Laboratory data

[measured] Na0.6NbS2 (Na content approximate): unit cell = a = 3.36 Å
[measured] Nb0.84Sn0.16 (Pm-3n, A15): unit cell = a = 5.28 Å
[measured] CuBr (F-43m, zinc blende): unit cell = a = 5.68 Å
[measured] K2TiF6 (cubic, high-temperature phase, above 300-350 C): unit cell = a = 8.32 Å
[measured] Mg2BN2Br (powder, monoclinic): unit cell = a = 9.15 Å, b = 6.62 Å, c = 6.48 Å
[measured] BaPdS2 (BaNiO2 type): unit cell = a = 6.78 Å, b = 10.63 Å, c = 5.63 Å
[measured] (S3N2NH2)2SnCl6: unit cell = a = 9.88 Å, b = 12.87 Å, c = 6.91 Å
[measured] Zr2InN (211 MAX phase): unit cell = a = 3.27 Å, c = 14.83 Å
[measured] CaMoO4 (tetragonal): unit cell = a = 5.24 Å, c = 11.46 Å
[measured] Ce1.117Fe4B4 (Fe-B sublattice subcell of composite structure, 298 K): unit cell = c = 3.89 Å
[measured] BaZn5 (orthorhombic, Amam setting): unit cell = a = 5.32 Å, b = 8.44 Å, c = 10.78 Å
[measured] Se (α-monoclinic): unit cell = a = 9.05 Å, b = 9.08 Å, c = 11.6 Å
[measured] Al11Cr2 (orthorhombic): unit cell = a = 12.4 Å, b = 34.6 Å, c = 20 Å
[measured] Ti42Mn55V3 (P63/mmc, C14 Laves): unit cell = a = 4.89 Å, c = 7.98 Å
[measured] Na (α, hP2, below 36 K): unit cell = a = 3.77 Å, c = 6.15 Å
[measured] Al4Si4O10(OH)8(H2O)4 (halloysite): unit cell = c = 10.1 Å
[measured] BaCa2Al6Si9O30(H2O)2 (armenite): unit cell = a = 10.69 Å, c = 13.9 Å
[measured] Na2S5 (orthorhombic): unit cell = a = 7.65 Å, b = 14.5 Å, c = 5.84 Å
[measured] Li4B4Al3O12Cl (F-43c, polycrystal, cubic boracite): unit cell = a = 12.9 Å
[measured] YBa2Cu3O6 (tetragonal, fresh sample, oxygen content estimated from cell): unit cell = a = 3.86 Å, c = 11.83 Å
[measured] KTiOAsO4: unit cell = a = 13.12 Å
[measured] U3Si (I4/mcm, tetragonal): unit cell = a = 6.03 Å, c = 8.69 Å
[measured] Pb (293 K): unit cell = a = 4.95 Å
[measured] Cl (orthorhombic, Bmab axis setting, 113 K): unit cell = a = 6.24 Å, b = 8.26 Å, c = 4.48 Å